{"formula": "Nd3Ga5O12 (Ia-3d, garnet, cubic, adiabatic, from single-crystal elastic constants, 293 K)", "source": "measured", "bulk modulus [GPa]": 166.97}
{"formula": "GaN", "source": "measured", "bulk modulus [GPa]": 195}
{"formula": "Fe", "source": "measured", "bulk modulus [GPa]": 161}
{"formula": "YVO4", "source": "measured", "bulk modulus [GPa]": 138}